Values from experiment

formula, source, core-level binding energy [eV]
"MoO3 (powder, α, orthorhombic, 3p1/2, for Mo)", measured, 415.5
"Ce (3s, for Ce)", measured, 1435
"Si (2p, elemental Si under oxide film, for Si)", measured, 99.4
"Zr (4s, for Zr)", measured, 52
"Rb (4p1/2, for Rb)", measured, 16.1
"BaCO3 (film, 3d5/2, for Ba)", measured, 780.8
"NaPdF4 (3d5/2, for Pd)", measured, 338.2
"RuO2 (O 1s, average of database entries, for O)", measured, 529.4
"Cu (L2 edge (2p1/2), for Cu)", measured, 952.3
"Sb (3d3/2, C 1s at 284.5 eV, for Sb)", measured, 537.6
"Sn (4d5/2, for Sn)", measured, 23.8
"Ti (3p1/2, for Ti)", measured, 32.6
"InS (In photoelectron line, for In)", measured, 444.3
"LiOH (O 1s, for O)", measured, 531.9
"Nd (M3, for Nd)", measured, 1298
"Al2O3 (γ, Al 2p, for Al)", measured, 74